Reported measurements

- GdNi2 (polycrystal, cubic Laves phase): Curie temperature (measured) 73.7 K
- GdMn2 (cubic Laves): Curie temperature (measured) 40 K